Laboratory data

[measured] Ce3Al (P63/mmc, α, Ni3Sn type): Néel temperature = 2.6 K
[measured] LaFe12B6: Néel temperature = 35 K
[measured] Cr0.9065Mo0.0935: Néel temperature = 197 K
[measured] FeF3 (Fd-3m, pyrochlore, approximate): Néel temperature = 20 K
[measured] MnNiGe (Pnma, TiNiSi type): Néel temperature = 346 K
[measured] Cr3S4: Néel temperature = 230 K
[measured] KFe3(SO4)2(OH)6 (R-3m, jarosite): Néel temperature = 65.4 K
[measured] La2CuO4 (orthorhombic): Néel temperature = 350 K
[measured] O2 (α): Néel temperature = 23.9 K
[measured] Cd2Os2O7 (pyrochlore, magnetic ordering coincident with metal-insulator transition): Néel temperature = 227 K
[measured] HoMnO3 (hexagonal, Mn3+ moment ordering): Néel temperature = 76 K
[measured] Ce0.1La0.9Ru2Si2: Néel temperature = 0.9 K
[measured] Ho (helical below this temperature): Néel temperature = 133 K
[measured] CsMnI3 (lower of two transitions): Néel temperature = 8.2 K
[measured] SrFe2As2 (polycrystal, simultaneous with structural transition): Néel temperature = 205 K
[measured] DyFeO3 (Pnma, orthorhombic perovskite (Pbnm), Dy sublattice ordering, for Dy): Néel temperature = 4.2 K
[measured] TbCoO3 (Pnma, GdFeO3 type, canted antiferromagnetic order of Tb moments): Néel temperature = 3.3 K
[measured] GdH3: Néel temperature = 3.3 K
[measured] NaFe3(SO4)2(OH)6 (R-3m, jarosite): Néel temperature = 61.7 K
[measured] Er (P63/mmc, hcp, onset of longitudinal sinusoidal order): Néel temperature = 85 K
[measured] GdBa2Cu3O7 (oxygen content 7-δ, δ not stated; Gd moments order along c): Néel temperature = 2.2 K
[measured] Fe (Fm-3m, film, fcc, (001) film on Cu(001), approximate, depends on preparation temperature): Néel temperature = 70 K
[measured] UAs: Néel temperature = 128 K
[measured] BaNi2(AsO4)2: Néel temperature = 19.2 K
[measured] ZnCr2O4: Néel temperature = 12 K
[measured] Ba1.2Mn8O16 (hollandite): Néel temperature = 40 K